Measurements on C (Bernal graphite, sigma plasmon, long wavelength) yield a bulk plasmon energy of 25 eV.
By experiment, one obtains for Ag (peak of Im(-1/eps) from optical data) a bulk plasmon energy of 3.75 eV.